Reported measurements

compound, source, standard entropy [J/(mol K)]
"Ca(IO3)2 (P21/c, lautarite, 298.15 K)", experimental, 230